{"formula": "SnO (tetragonal, 298 K)", "source": "measured", "standard entropy [J/(mol K)]": 57}